Values from experiment

- Zr (for W, 1173 to 1523 K): diffusion prefactor D0 (experimental) 0.41 cm²/s
- KCl (for K, 723 to 1023 K): diffusion prefactor D0 (experimental) 0.04 cm²/s
- V (true diffusion coefficient, free of surface effects, for H, 273 to 573 K): diffusion prefactor D0 (experimental) 0.00035 cm²/s
- Ag (fcc, divacancy term of two-exponential fit, for Ag): diffusion prefactor D0 (experimental) 4.7 cm²/s
- Nb (bcc, for Nb): diffusion prefactor D0 (experimental) 1.66 cm²/s
- Pd0.8Ag0.2 (for D): diffusion prefactor D0 (experimental) 0.0016 cm²/s
- Al2O3 (for O): diffusion prefactor D0 (experimental) 640000 cm²/s
- GaAs (high As pressure, for S): diffusion prefactor D0 (experimental) 0.0185 cm²/s
- Cu (dilute, for Ni): diffusion prefactor D0 (experimental) 0.76 cm²/s
- NaAlSi3O8 (albite, Ab 98.6 composition, for O, 673 to 1073 K): diffusion prefactor D0 (experimental) 2.5e-08 cm²/s
- Si (for As, 1368 to 1653 K): diffusion prefactor D0 (experimental) 0.32 cm²/s
- Si (intrinsic doping, inert N2 ambient, for P, 1113 to 1423 K): diffusion prefactor D0 (experimental) 0.6 cm²/s
- Au (for Hg, 873 to 1300 K): diffusion prefactor D0 (experimental) 0.12 cm²/s
- Pb (for Sn): diffusion prefactor D0 (experimental) 0.034 cm²/s
- Al (for Al, 733 to 923 K): diffusion prefactor D0 (experimental) 1.71 cm²/s
- Ta (Im-3m, bcc, for C): diffusion prefactor D0 (experimental) 0.0061 cm²/s
- Si (positive-vacancy component, scales with p/ni, for Al): diffusion prefactor D0 (experimental) 2480 cm²/s
- Ni (below Curie point, best fit to compiled data, for H): diffusion prefactor D0 (experimental) 0.0048 cm²/s
- Nb0.35U0.65 (polycrystal, for U, 1323 to 1493 K): diffusion prefactor D0 (experimental) 0.000125 cm²/s
- Si0.5Ge0.5 (unstrained, for Ge): diffusion prefactor D0 (experimental) 0.11 cm²/s
- Rh0.6W0.4 (interdiffusion, for Rh, 1573 to 2073 K): diffusion prefactor D0 (experimental) 1.5e-06 cm²/s
- Al (fcc, for Al): diffusion prefactor D0 (experimental) 1.71 cm²/s
- Ti0.99Mo0.01 (β, for Mo, 1211 to 1521 K): diffusion prefactor D0 (experimental) 1e-05 cm²/s
- BeO (for Be, 2033 to 2273 K): diffusion prefactor D0 (experimental) 1.23e-06 cm²/s